composition	hyperfine field (measured) [kOe]
Ni (dilute implanted F impurity, high-field site, ~20% of atoms, for F)	90.2
Fe2O3 (film, β, b site, for Fe, 90 K)	373
Co (fcc, extrapolated from high-temperature values, for Co, 4.2 K)	215
Th2Fe17N2.6 (9d site average, for Fe, 85 K)	354
Fe0.875S (monoclinic pyrrhotite, site with 14% of Fe, for Fe, 298 K)	292
Fe3O4 (Fd-3m, spinel, tetrahedral Fe3+, for Fe, 298 K)	494
GdPd2Si2 (for Gd, 4.1 K)	266
Fe2Zr (Fd-3m, C15, site with 0 deg between hyperfine field and [111], for Fe, 4.2 K)	206
FeCr2S4 (Fd-3m, thiospinel (daubréelite), tetrahedral Fe2+ site, for Fe, 77 K)	206
Fe (133Cs impurity implanted at room temperature, unannealed, high-field site, for Cs)	276
FeTiNdO5 (4h site, for Fe, 0 K)	444
Fe4N (corner site, for Fe, 300 K)	345
Y3Fe5O12 (amorphous, average over sites; twin-roller quenched, for Fe, 4.2 K)	452
Ni (pure host, Ni61, for Ni, 0 K)	75
Fe0.7Ni0.3 (bcc (α), approximate peak of field distribution, before annealing, for Fe, 298 K)	335
Ni (Fm-3m, fcc, for Ni)	76
Fe (dilute substitutional Te-125 impurity in Fe, implanted I-125 source, for Te, 4.2 K)	683
Fe2F5(H2O)2 (Fe3+ site, for Fe, 28 K)	301
Mn3(Fe(CN)6)2 (for Fe, 4.2 K)	195
Fe0.91C0.09 (martensite, Fe in carbon-rich ordered clusters, for Fe, 77 K)	277.5
Fe (Im-3m, α, approximate value, for Fe, 4.2 K)	340
Sm0.4Zr0.6Fe10Si2 (I4/mmm, ThMn12 type, average over Fe sites, nominal composition, for Fe, 298 K)	230
Fe3.2N (ε, one of two Fe subspectra, for Fe)	298
Fe2O3 (γ (spinel), tetrahedral A site, for Fe, 298 K)	488